Measured properties

InSb (298 K) by measurement -> refractive index 4
Al2O3 (at 633 nm, trigonal, in the basal plane) by measurement -> refractive index 1.8
Mg(OH)2 (at 589 nm, hexagonal, along c, 298 K) by measurement -> refractive index 1.6
H2O (P63/mmc, ice Ih, 273.15 K) by measurement -> refractive index 1.3
NH4NO3 (Pmmn, at 589 nm, orthorhombic, G0_11, middle principal value) by measurement -> refractive index 1.6
CeO2 (film, at 550 nm, substrate at 250 C) by measurement -> refractive index 2.4
NaOCN (at 589 nm, lower of two principal indices) by measurement -> refractive index 1.4
CdSe (at 1600 nm, along c, 298 K) by measurement -> refractive index 2.5